Reported measurements

Task: give the experimental result for Fe0.93Al0.07.
Answer: Curie temperature 750 °C

Q: What Curie temperature has been measured for Co70.5Fe4.5Si10B15 (amorphous)?
A: 420 °C.

Task: give the experimental result for Fe3O4 (Fd-3m, spinel).
Answer: Curie temperature 590 °C

Task: give the experimental result for Fe2B (approximate).
Answer: Curie temperature 740 °C

Task: give the experimental result for Li0.5Fe0.8Cr1.7O4 (spinel).
Answer: Curie temperature 155 °C

Task: give the experimental result for BaCo2Fe15.8Ga0.2O27 (P63/mmc, W-type hexagonal ferrite).
Answer: Curie temperature 480 °C

Task: give the experimental result for Ba0.75Ca0.25Fe10.8Zn0.6Ti0.6O19 (powder).
Answer: Curie temperature 263 °C

Q: What Curie temperature has been measured for Fe0.624Ni0.156Si0.10B0.12 (amorphous)?
A: 456 °C.

Q: What Curie temperature has been measured for Eu0.5Y2.35Yb0.15Fe3.8Ga1.2O12 (film, ferrimagnetic garnet, listed as Neel temperature)?
A: 121 °C.

Task: give the experimental result for Fe3O4 (magnetite, endothermic peak under nitrogen).
Answer: Curie temperature 585 °C

Q: What Curie temperature has been measured for MgFe2O4 (spinel, fraction 0.27 of A sites occupied by Mg)?
A: 325 °C.

Q: What Curie temperature has been measured for CoFe2O4 (Fd-3m, powder, spinel, M-T curve in 0.05 T)?
A: 467 °C.

Q: What Curie temperature has been measured for Fe3Al (Fm-3m, BiF3 type)?
A: 500 °C.

Task: give the experimental result for Sm2Fe17N2.94 (R-3m, Th2Zn17 type).
Answer: Curie temperature 473 °C

Task: give the experimental result for Fe0.942Si0.058 (polycrystal, 3 wt% Si, 25 um ribbon).
Answer: Curie temperature 730 °C

Q: What Curie temperature has been measured for Ni0.895Sn0.105 (supersaturated solid solution quenched from 1000 C)?
A: -32 °C.

Task: give the experimental result for Fe7Se8 (hexagonal 3C).
Answer: Curie temperature 189 °C

Task: give the experimental result for Ni50.0Fe17.0Ga27.0Co6.0 (as-grown).
Answer: Curie temperature 70 °C

Task: give the experimental result for Co.
Answer: Curie temperature 1100 °C

Q: What Curie temperature has been measured for Ni0.777Fe0.223 (polycrystal, solid solution, composition converted from nominal wt%, annealed in H2 and quenched from 600 C)?
A: 600 °C.

Q: What Curie temperature has been measured for Li0.8Zn0.1Fe1.3Mn0.02Ti0.7Al0.1O4 (ceramic)?
A: 199 °C.

Task: give the experimental result for Fe3Co72P16B6Al3 (amorphous).
Answer: Curie temperature 260 °C

Q: What Curie temperature has been measured for Fe0.513Co0.487 (50 wt% Co permendur)?
A: 980 °C.

Q: What Curie temperature has been measured for Ni0.64Zn0.36Fe2O4 (ceramic, spinel)?
A: 350 °C.